Experimental results

composition & method & heat of adsorption [eV] \\
\hline
Pt ((111) face, integral heat up to 0.25 monolayer O, dissociative, approximate, for O2) & experiment & 2.4 \\
Ni ((100) face, relative to atomic O gas, for O) & experiment & 5.41 \\